TiO2 (I41/amd, anatase, bulk) by measurement -> band gap 3.2 eV